It takes 2.2 eV to lift an electron across the band gap of thallium indium sulfide. The conduction band of La3Ge2S8I lies 3.1 eV above its valence band. ZnYb2S4 is a semiconductor with a band gap of 2.5 eV. Consider Tl2Au4S3, which has a band gap of around 1.63 eV.